composition, source, piezoelectric coefficient d31 [pC/N]
"BaTiO3 (P4mm, tetragonal, [111]-poled engineered domains, 80 um domain size, along [111])", lab-measured, -85.3
"BaTiO3 (ceramic, tetragonal perovskite, polarized ceramic, 298 K)", lab-measured, -78.4
BaTiO3 (4mm), lab-measured, -34.5
"BaTiO3 (P4mm, tetragonal, single-domain, poled along [001], along c)", lab-measured, -33.4
LiIO3 (α), lab-measured, 3.5
"PbZr0.57Ti0.43O3 (ceramic, sintered in air, poled at 4 MV/m)", lab-measured, -49
ZnO (hexagonal (6mm)), lab-measured, -5
"Pb0.99Mo0.01Zr0.57Ti0.42O3 (ceramic, sintered in air, poled at 4 MV/m)", lab-measured, -73